compound, source, elastic constant C44 [GPa]
Nb (300 K), experimental, 28.5
"BeO (P63mc, wurtzite, adiabatic, 298 K)", experimental, 147.7
CaMoO4, experimental, 36.91
"Ag (Fm-3m, fcc, 300 K)", experimental, 46.12
"RbCl (Fm-3m, rocksalt)", experimental, 4.8
Fe0.943O (298 K), experimental, 45.5
ZnS, experimental, 44.8
"Ca1.44Mg0.84Fe0.69Mn0.03Al2Si3O12 (garnet, 298 K)", experimental, 99.5
"LiNbO3 (trigonal, 293 K)", experimental, 60.1
"Eu3Fe5O12 (garnet, 300 K)", experimental, 76.2
GaSb (cubic), experimental, 43.22
SrCu2(BO3)2 (1.5 K), experimental, 9.6
"Ge (Fd-3m, diamond, 298 K)", experimental, 66.799
"CdTe (F-43m, zinc blende)", experimental, 20.4
CsI (300 K), experimental, 6.283
"Ar (solid, 82.3 K)", experimental, 1.12
"Y3Fe5O12 (Ia-3d, garnet)", experimental, 76.5
Ba8Ga16Ge30 (298 K), experimental, 43
"NH4H2AsO4 (tetragonal, 298 K)", experimental, 6.85
"CsF (Fm-3m, rocksalt, room-temperature data, 298 K)", experimental, 8
"NaCl (Fm-3m, halite, 298 K)", experimental, 12.84
Mg (hexagonal), experimental, 16
"Zr0.75Nb0.25 (Im-3m, bcc, 300 K)", experimental, 33.4
YNi2B2C (300 K), experimental, 64.4
"In (bct, 300 K)", experimental, 6.51